Experimental results

Cu3VS4 (P-43m, cubic, F2 LO, 300 K) by measurement -> highest zone-centre phonon 450 cm⁻¹
ZrS3 (P21/m, ZrSe3 type, Ag mode, S-S pair stretch) by measurement -> highest zone-centre phonon 530 cm⁻¹
AgGaS2 (I-42d, LO, Γ4, 300 K) by measurement -> highest zone-centre phonon 393 cm⁻¹
InP (F-43m, zincblende, LO mode, 300 K) by measurement -> highest zone-centre phonon 346 cm⁻¹
Fe2.4Ti0.6O4 (Fd-3m, inverse spinel, A1g Raman mode) by measurement -> highest zone-centre phonon 648 cm⁻¹
Si (Fd-3m, diamond) by measurement -> highest zone-centre phonon 520 cm⁻¹
ZnO (E1 (LO)) by measurement -> highest zone-centre phonon 583 cm⁻¹
GaS (P63/mmc, β, A1g mode, 298 K) by measurement -> highest zone-centre phonon 358 cm⁻¹